When ZnS (polycrystal, CVD, treated at high temperature and pressure) is measured, the Young's modulus is 74 GPa.

Researchers measured Fe (Im-3m, α, minimum over crystal directions) and found that its Young's modulus is 132 GPa.

When Cu (annealed electrolytic tough pitch copper) is measured, the Young's modulus is 117 GPa.

When V (Im-3m, bcc, approximate, commercially pure metal, 294 K) is measured, the Young's modulus is 138 GPa.

When Nb (298 K) is measured, the Young's modulus is 104 GPa.

When TiC (bulk) is measured, the Young's modulus is 483 GPa.

When BN (P63/mmc, h-BN, along c) is measured, the Young's modulus is 30 GPa.

When PbTe (Fm-3m, NaCl type, along [110], 298 K) is measured, the Young's modulus is 43.6 GPa.

Researchers measured Ba3(B3O6)2 (R3, β) and found that its Young's modulus is 30 GPa.

When SiC (material of density 3.00 g/cm3) is measured, the Young's modulus is 325 GPa.

When PbZr0.52Ti0.48O3 (film, (001) textured, about 700 nm film on Pt/Ti/SiO2/Si, along [001]) is measured, the Young's modulus is 154.3 GPa.

Researchers measured W (fibre, tensile modulus) and found that its Young's modulus is 400 GPa.

When Be (I-70 optical grade) is measured, the Young's modulus is 290 GPa.

Researchers measured MgO (Fm-3m, ceramic, periclase, technical ceramic, density 3.4 g/cm3) and found that its Young's modulus is 250 GPa.

Researchers measured Zn (P63/mmc, hcp) and found that its Young's modulus is 105 GPa.

When Pb (Fm-3m, fcc, 293 K) is measured, the Young's modulus is 24 GPa.